Reported measurements

| compound | birefringence, lab-measured |
|---|---|
| BeAlSiO4(OH) (at 589 nm, euclase) | 0.019 |